Measured properties

composition	bulk modulus (measured) [GPa]
RbI (Fm-3m, B1 (NaCl-type))	11
MgSiO3 (perovskite, adiabatic, Voigt-Reuss-Hill average, 298 K)	246.4
Rb (Im-3m, bcc, extrapolated to 4.2 K from 78-170 K data, 4.2 K)	3.1
AgCl (adiabatic)	44
Cs (300 K)	2
C (graphite)	34.8
SiC (ceramic, sintered plate, average of nine points)	190
SiC	240
Sr	11.61
MgO (300 K)	167
Ta (bcc)	210
Mg (P63/mmc, hcp, annealed, 298 K)	35.6
FeGeO3	90
Na (298 K)	6.27
Al64Cu24Fe12 (periodic approximant)	175
Cu (Fm-3m, fcc, adiabatic, 4 K)	142
TiB2 (P6/mmm, hexagonal, from single-crystal elastic constants)	256
C (Fd-3m, diamond)	445
CaF2 (fluorite, isotropic polycrystalline average)	86.4
Cu	124
Ca0.591Na0.409Mg0.591Al0.409Si2O6 (omphacite, adiabatic, Voigt-Reuss-Hill average from single-crystal stiffnesses, hydrous, about 710 ppm water)	125
KF (Fm-3m, NaCl type)	29.3
Mn2SiO4 (isothermal, isotropic average, 700 K)	118.4
ZrSiO4 (I41/amd, zircon, natural crystal, possible radiation damage)	205